Reported measurements

| composition | unit cell, measured |
|---|---|
| YBa2Cu3O6.9 (orthorhombic) | a = 3.82 Å, b = 3.89 Å, c = 11.68 Å |